Measured properties

Measurements on ZnS (P63mc, wurtzite, E1, in the basal plane, 300 K) yield a zone-centre LO phonon of 356 cm⁻¹.
Measurements on ZnO (P63mc, film, wurtzite, A1, as-grown film) yield a zone-centre LO phonon of 576 cm⁻¹.
By experiment, one obtains for SiC (F-43m, film, 3C, strained epilayer on Si, about 1.66 GPa residual stress) a zone-centre LO phonon of 968 cm⁻¹.
Measurements on CdSe0.35Te0.65 (F-43m, zincblende, CdSe-like mode, 300 K) yield a zone-centre LO phonon of 192 cm⁻¹.